CoO (Fm-3m, rock salt, Hill average from single-crystal constants, 295 K) was studied experimentally, and its longitudinal speed of sound equals 6.5 km/s.
As measured, Ca3Fe2(SiO4)3 (Ia-3d, andradite (garnet)) is found to have a longitudinal speed of sound of 8.5 km/s.
As measured, Si is found to have a longitudinal speed of sound of 9 km/s.
CaSO4 (anhydrite, isotropic polycrystalline average) was studied experimentally, and its longitudinal speed of sound equals 6 km/s.